composition, source, density [g/cm³]
"Ba(IO3)2 (monoclinic, 293 K)", lab-measured, 5.23
"LaCl3 (P63/m, hexagonal)", lab-measured, 3.79
"Ga (orthorhombic, 293 K)", lab-measured, 5.9
"UAs (Fm-3m, NaCl type)", lab-measured, 10.81
Na (288 to 293 K), lab-measured, 0.98
SrS2O3(H2O)5, lab-measured, 2.202
"SiO2 (amorphous, vitreous, approximate, given as relative density)", lab-measured, 2.2
"Pu (polycrystal, α, crack-free chill-cast and annealed rod, under 200 ppm impurities)", lab-measured, 19.77
Cu50Zr50 (amorphous), lab-measured, 7.33
"Ni(NH3)4(NO2)2 (C2/m, trans, monoclinic, 295 K)", lab-measured, 1.82
Ge10As10Se80 (amorphous), lab-measured, 4.36
ThC, lab-measured, 10.605